Cu3AsS4 (at 546 nm, enargite, natural mineral, As partly replaced by Sb, greatest principal value) | measured | reflectance 28.3 %
Mn (at 245 nm) | measured | reflectance 46 %
Ni18Bi3AsS16 (at 470 nm, arsenohauchecornite, tetragonal, R1, lower of two polarised values) | measured | reflectance 41.6 %
PtS (at 700 nm, cooperite, Re' (extraordinary, oblique section); natural, 1.5 wt% Pd, 0.8 wt% Ni) | measured | reflectance 43.3 %
TiN (at 600 nm) | measured | reflectance 62 %
Ni (at 1060 nm, mainly polished surfaces, 298 K) | measured | reflectance 67 %
Ge (amorphous, at 10600 nm, typical value, 298 K) | measured | reflectance 34 %
Cu0.38Ni0.62 (at 589.3 nm, composition converted from 60 vol% Ni) | measured | reflectance 58.7 %
Cd (at 1000 nm) | measured | reflectance 72 %
Fe0.898S (at 546 nm, pyrrhotite, 47.3 at. % metals, in the basal plane) | measured | reflectance 34.7 %
Cu2O (cuprite, white light (3050 K source), relative to pyrite 54.5%, 298 K) | measured | reflectance 27.1 %
Cr (film, at 649 nm, 76 nm film evaporated on silver, 298 K) | measured | reflectance 53.8 %
NH4Br (at 33000 nm, solid, residual-ray band) | measured | reflectance 3.8 %
CdTe (at 1550 nm) | measured | reflectance 22 %
Ge (at 826.6 nm, derived from measured optical constants, 298 K) | measured | reflectance 41.9 %
Pt (film, at 68.9 nm, approximate value, at 18 eV) | measured | reflectance 12 %
Cu3FeS4 (at 640 nm, idaite, R2, polarised) | measured | reflectance 32.2 %
Ag1.18Cu0.82S (at 580 nm, mckinstryite, R2, polished section) | measured | reflectance 27.1 %
SiO2 (at 10600 nm, mainly polished surfaces, 298 K) | measured | reflectance 20 %
Rh (film, at 5000 nm, evaporated) | measured | reflectance 94.5 %
Pd5Sb2 (at 400 nm, stibiopalladinite, R1 of anisotropic section, minor Cu) | measured | reflectance 39.9 %
Cu (at 589 nm, native copper, polished section in air) | measured | reflectance 87 %
NiAsSe (Pa-3, at 540 nm, jolliffeite) | measured | reflectance 51.1 %
ZnS (F-43m, sphalerite) | measured | reflectance 17 %